Reported measurements

## BeAl2O4 (chrysoberyl, along c, 300 K)
Experimental results
linear thermal expansion coefficient: 7.6 10⁻⁶/K

## CaCO3 (R-3c, calcite, in the basal plane, 313 K)
Experimental results
linear thermal expansion coefficient: -5.4 10⁻⁶/K

## CaF2 (Fm-3m, fluorite, 298 K)
Experimental results
linear thermal expansion coefficient: 18.2 10⁻⁶/K

## Dy (along c, 293 K)
Experimental results
linear thermal expansion coefficient: 15 10⁻⁶/K

## Mg (along c, 298 K)
Experimental results
linear thermal expansion coefficient: 25.7 10⁻⁶/K

## YVO4 (along c, 300 K)
Experimental results
linear thermal expansion coefficient: 8.5 10⁻⁶/K

## La0.9Ca0.1MnO3
Experimental results
linear thermal expansion coefficient: 10.6 10⁻⁶/K

## GaNi (provisional recommended values, 293 K)
Experimental results
linear thermal expansion coefficient: 15.7 10⁻⁶/K

## Mg0.8Fe0.2SiO3 (orthopyroxene (bronzite), one third of volume expansion, 298 to 1273 K)
Experimental results
linear thermal expansion coefficient: 15.8 10⁻⁶/K

## ZnTe (F-43m, sphalerite, 300 K)
Experimental results
linear thermal expansion coefficient: 8.19 10⁻⁶/K

## NbC (fcc)
Experimental results
linear thermal expansion coefficient: 6.55 10⁻⁶/K

## Ti0.389Zr0.611 (well-annealed alloy, provisional value, 600 K)
Experimental results
linear thermal expansion coefficient: 7.4 10⁻⁶/K

## CaGeO3 (perovskite, along b, 295 to 520 K)
Experimental results
linear thermal expansion coefficient: 6.8 10⁻⁶/K

## Tl (in the basal plane, 200 K)
Experimental results
linear thermal expansion coefficient: 25 10⁻⁶/K

## TaBe12 (tetragonal, 293 to 1700 K)
Experimental results
linear thermal expansion coefficient: 14.9 10⁻⁶/K

## Cu (220 K)
Experimental results
linear thermal expansion coefficient: 15.62 10⁻⁶/K

## VN
Experimental results
linear thermal expansion coefficient: 8.1 10⁻⁶/K

## ZrB2 (hexagonal)
Experimental results
linear thermal expansion coefficient: 5.9 10⁻⁶/K

## Re (P63/mmc, hcp, average over directions)
Experimental results
linear thermal expansion coefficient: 6.6 10⁻⁶/K

## Ni3Si (1043 to 1343 K)
Experimental results
linear thermal expansion coefficient: 14.85 10⁻⁶/K

## V2GeC (average over a and c axes)
Experimental results
linear thermal expansion coefficient: 9.9 10⁻⁶/K

## Pb5(PO4)3Cl (β, monoclinic apatite, along a, 1123 to 1173 K)
Experimental results
linear thermal expansion coefficient: 11.9 10⁻⁶/K

## Li2O (298 to 1273 K)
Experimental results
linear thermal expansion coefficient: 33.6 10⁻⁶/K

## Cr2O3 (273 to 973 K)
Experimental results
linear thermal expansion coefficient: 7.9 10⁻⁶/K